Laboratory data

When SiO2 (β-quartz, nominally dry, for O) is measured, the activation energy of diffusion is 159 kJ/mol.
When Fe (α, paramagnetic region, Arrhenius fit, for Cu, 1045 to 1173 K) is measured, the activation energy of diffusion is 275.03 kJ/mol.
When Fe (Im-3m, α, for C) is measured, the activation energy of diffusion is 82.5 kJ/mol.
When V (combined data from several sources, for N, 440 to 630 K) is measured, the activation energy of diffusion is 145.1 kJ/mol.
Researchers measured Cr0.1Fe0.9 (interdiffusion, for Cr-Fe, 1039 to 1124 K) and found that its activation energy of diffusion is 279.2 kJ/mol.
When W (bcc, second term of two-exponential fit, for W, 1705 to 3409 K) is measured, the activation energy of diffusion is 665.7 kJ/mol.
When Nb (low-energy term of two-exponential fit, for Nb, 1353 to 2693 K) is measured, the activation energy of diffusion is 349.6 kJ/mol.
When Fe (Im-3m, α, approximate value, for C) is measured, the activation energy of diffusion is 84 kJ/mol.
Researchers measured Cu (for Zn, 878 to 1322 K) and found that its activation energy of diffusion is 191 kJ/mol.
When Ta (for C, 463 to 2953 K) is measured, the activation energy of diffusion is 161.6 kJ/mol.
When Cr0.51Fe0.49 (for Cr, 1223 to 1593 K) is measured, the activation energy of diffusion is 293.1 kJ/mol.
When Nb (for C, 1373 to 1673 K) is measured, the activation energy of diffusion is 146.2 kJ/mol.
When Mo (for W, 1973 to 2533 K) is measured, the activation energy of diffusion is 460.5 kJ/mol.
Researchers measured W (for Cr, 1909 to 2658 K) and found that its activation energy of diffusion is 546 kJ/mol.
Researchers measured ZrSiO4 (amorphous, 4He, natural zircon amorphised by radiation, 8.0e18 alpha/g, for He) and found that its activation energy of diffusion is 71 kJ/mol.
When Al (for Mn, 773 to 923 K) is measured, the activation energy of diffusion is 229 kJ/mol.
When SrFeO3 (oxygen-deficient, oxide ion diffusion, for O) is measured, the activation energy of diffusion is 87 kJ/mol.
When Ho (polycrystal, for C, 873 to 1430 K) is measured, the activation energy of diffusion is 125.6 kJ/mol.
When Se (for Ge, 490 K) is measured, the activation energy of diffusion is 38.6 kJ/mol.
When Sn (body-centred tetragonal, for Ag, in the basal plane, 403 to 503 K) is measured, the activation energy of diffusion is 77 kJ/mol.
When Ag (for In, 886 to 1209 K) is measured, the activation energy of diffusion is 170.1 kJ/mol.
When Nb0.54Ti0.46 (polycrystal, for Nb, 1473 to 2073 K) is measured, the activation energy of diffusion is 268 kJ/mol.
When UO2 (from apparent diffusivity, >90% dense, reactor irradiated, for I, 1723 to 2023 K) is measured, the activation energy of diffusion is 510 kJ/mol.
When Zn (polycrystal, for C, 439 to 656 K) is measured, the activation energy of diffusion is 50.2 kJ/mol.
When Al2O3 (for Pr, 1623 to 1813 K) is measured, the activation energy of diffusion is 657 kJ/mol.
Researchers measured Ca5(PO4)3F (fluorapatite, diffusion of water, for H2O) and found that its activation energy of diffusion is 205 kJ/mol.
Researchers measured Co (polycrystal, fcc, for Co, 1465 to 1570 K) and found that its activation energy of diffusion is 260.4 kJ/mol.
When Nb (for C) is measured, the activation energy of diffusion is 159 kJ/mol.
Researchers measured Zr (bcc, for Ce, 1153 to 1873 K) and found that its activation energy of diffusion is 173 kJ/mol.
Researchers measured Ni0.677Cr0.323 (for Ni, 1313 to 1548 K) and found that its activation energy of diffusion is 295.2 kJ/mol.
When Fe (Im-3m, α, bcc, interstitial diffusion, for C) is measured, the activation energy of diffusion is 84 kJ/mol.
Researchers measured Co (chemical diffusion, 4-8 at% Ti, for Ti, 1173 to 1413 K) and found that its activation energy of diffusion is 280.5 kJ/mol.